Laboratory data

Experiment gives TiSi2 (1273 K) a Young's modulus of 200 GPa. Experiment gives Ti2AlC (ceramic) a Young's modulus of 270 GPa. Experiment gives SiO2 (amorphous, fused silica, 1173 K) a Young's modulus of 82 GPa. Experiment gives Al2O3 (rod) a Young's modulus of 400 GPa. Experiments find that ZrO2 (298 K) has a Young's modulus of 190 GPa. Experiments find that Cu (polycrystal, hot-rolled plate) has a Young's modulus of 126 GPa. Experiments find that Fe (commercial ingot iron, typical value) has a Young's modulus of 207 GPa. Experiments find that MgO (along [100], 293 K) has a Young's modulus of 245 GPa. Experiments find that SiC (ceramic, reaction-bonded) has a Young's modulus of 393 GPa. Experiment gives SiO2 (amorphous, silica glass fibre, 99.9% pure) a Young's modulus of 70 GPa. Experiment gives SiC (ceramic, hot isostatically pressed, 293 K) a Young's modulus of 450 GPa. Experiment gives Si (whisker, along its axis, 298 K) a Young's modulus of 163 GPa. Experiments find that Zn has a Young's modulus of 97 GPa. Experiment gives Al (commercial, 99% pure) a Young's modulus of 71.016 GPa. Experiments find that NaF (polycrystal, cubic, 293 K) has a Young's modulus of 77 GPa. Experiments find that Sb has a Young's modulus of 54.4 GPa. Experiment gives Mo a Young's modulus of 299.31 GPa. Experiments find that SiC (ceramic, structural ceramic) has a Young's modulus of 392 GPa. Experiments find that Pd (293 K) has a Young's modulus of 123.6 GPa. Experiments find that C (diamond, along [110]) has a Young's modulus of 1163.6 GPa. Experiments find that Fe (soft iron) has a Young's modulus of 211.9 GPa. Experiments find that SiO2 (amorphous, film, dry thermal oxide, 325 nm thick) has a Young's modulus of 67 GPa. Experiment gives Al (298 K) a Young's modulus of 68.9 GPa. Experiments find that Ti (P63/mmc, polycrystal, alpha (hcp), commercial purity, 293 K) has a Young's modulus of 110 GPa. Experiments find that Al2O3 (ceramic, approximate, bulk density 3.89 g/cm3) has a Young's modulus of 372 GPa. Experiments find that Be (fiber, along fiber axis) has a Young's modulus of 300 GPa. Experiments find that Cu (polycrystal, commercial purity C11000, 200 K) has a Young's modulus of 114 GPa. Experiment gives SiO2 (amorphous, Type I, electrically fused quartz) a Young's modulus of 72 GPa. Experiment gives Be (polycrystal, structural-grade, hot pressed) a Young's modulus of 290 GPa. Experiment gives Si3N4 (ceramic, β, sintered, acicular grains in fine-grained matrix) a Young's modulus of 295 GPa. Experiments find that TiB2 (ceramic, sintered) has a Young's modulus of 550 GPa. Experiments find that SiC (material of density 3.00 g/cm3) has a Young's modulus of 325 GPa.